When SiO2 (amorphous, at 667.8 nm, vitreous silica, type III silica, 73 K) is measured, the refractive index is 1.455.

When CuZn(CO3)(OH)2 (at 589 nm, rosasite, middle principal value) is measured, the refractive index is 1.796.

Researchers measured MgF2 (ceramic, at 4000 nm, hot pressed, 298 K) and found that its refractive index is 1.353.

When Ca3SiO5 (P1, at 589 nm, triclinic, least principal value) is measured, the refractive index is 1.718.

When Ba2Si3O8 (at 589 nm, orthorhombic, middle principal value) is measured, the refractive index is 1.625.

When Al2O3 (ceramic, at 1e+06 nm, at 300 GHz, partly sample-dependent) is measured, the refractive index is 3.15.

When BeAl2O4 (at 589 nm, chrysoberyl, anisotropic crystal) is measured, the refractive index is 1.75.

When Mg6H4(BO3)4(SO4)2(H2O)7 (at 589 nm, sulfoborite, middle principal value) is measured, the refractive index is 1.5362.

Researchers measured ZnSe (at 4000 nm) and found that its refractive index is 2.4331.

Researchers measured Li4SiO4 (P21/m, at 589 nm, greatest principal value) and found that its refractive index is 1.614.

When KNbO3 (at 632.8 nm, n2, greatest principal value) is measured, the refractive index is 2.3296.

Researchers measured Ba6Ti2Nb8O30 (at 435.8 nm, in the basal plane, 298 K) and found that its refractive index is 2.448.

Researchers measured Fe2(SO4)3 (at 589 nm, orthorhombic, 298 K) and found that its refractive index is 1.814.

Researchers measured PbCr2(OH)4(CO3)2(H2O) (at 589 nm, middle principal value) and found that its refractive index is 1.802.

When Mg2CaF6 (at 589 nm, greatest principal value) is measured, the refractive index is 1.411.

Researchers measured GaAs (at the band gap energy) and found that its refractive index is 3.62.